Experimental results

InP (at 619.9 nm, 300 K) | lab-measured | extinction coefficient 0.38
As40Se60 (amorphous, film, at 632.8 nm, after halogen lamp exposure) | lab-measured | extinction coefficient 0.054